{"formula": "La1.95Ba0.05CuO4 (orthorhombic)", "source": "experimental", "unit cell": "a = 5.36 Å, b = 13.16 Å, c = 5.4 Å"}
{"formula": "Pd16S7 (I-43m, cubic)", "source": "experimental", "unit cell": "a = 8.95 Å"}
{"formula": "CaTl (Pm-3m, CsCl type)", "source": "experimental", "unit cell": "a = 3.85 Å"}
{"formula": "CaTaO2N (orthorhombic perovskite)", "source": "experimental", "unit cell": "a = 5.61 Å, b = 7.89 Å, c = 5.55 Å"}
{"formula": "CaFCl (P4/nmm, PbFCl type)", "source": "experimental", "unit cell": "a = 3.89 Å, c = 6.82 Å"}
{"formula": "Ba0.4Sr0.6TiO3 (powder, cubic)", "source": "experimental", "unit cell": "a = 3.94 Å"}
{"formula": "Re (P63/mmc, hcp)", "source": "experimental", "unit cell": "a = 2.75 Å, c = 4.45 Å"}
{"formula": "CoTe (hP4)", "source": "experimental", "unit cell": "a = 3.89 Å"}
{"formula": "ThSb2 (P4/nmm, tetragonal)", "source": "experimental", "unit cell": "a = 4.34 Å, c = 9.15 Å"}
{"formula": "AlSb (F-43m, zincblende, 298 K)", "source": "experimental", "unit cell": "a = 6.14 Å"}
{"formula": "RuPSe (arsenopyrite type, 298 K)", "source": "experimental", "unit cell": "c = 5.98 Å"}
{"formula": "Mn2(OH)(AsO4) (eveite)", "source": "experimental", "unit cell": "a = 8.57 Å, b = 8.77 Å, c = 6.27 Å"}